Experimental results

formula & method & transition pressure [GPa] \\
\hline
P (IV, to simple hexagonal (phase V)) & experiment & 137 \\
KNO3 (between modifications II and III, 400.9 K) & experiment & 0.0101 \\
Si (to high-pressure phase, 298 K) & experiment & 12.5 \\
NaCl (Fm-3m, B1 (rock-salt), to B2 (CsCl type), 298 K) & experiment & 28.2 \\